Values from experiment

When UO2 (Fm-3m, fluorite, 298 K) is measured, the static permittivity is 24. When C (Fd-3m, diamond, natural, type I) is measured, the static permittivity is 5.7. Researchers measured PbCO3 (cerussite, at about 100 MHz, along b) and found that its static permittivity is 23.2. When ZnSe (cubic (-43m)) is measured, the static permittivity is 9.1. Researchers measured BaTiO3 (component relevant to r42 = r51) and found that its static permittivity is 4300. When ZrO2 (monoclinic) is measured, the static permittivity is 25. When ZrSiO4 (I41/amd, zircon, at 1 MHz) is measured, the static permittivity is 9. When PbZr0.9Ti0.1O3 (film, epitaxial, (111) oriented, on Pt/sapphire) is measured, the static permittivity is 350. Researchers measured MgTiO3 (ceramic, ilmenite, microwave frequency) and found that its static permittivity is 17. When RbBr (Fm-3m, NaCl structure, 350 K) is measured, the static permittivity is 4.95. Researchers measured BaAl1.2Fe10.8O19 (ceramic, M-type hexaferrite, at 1 GHz, about 96% dense, sintered with 3 wt% Bi2O3) and found that its static permittivity is 6.556. When ZnS (at 35 GHz, 296 K) is measured, the static permittivity is 8.347.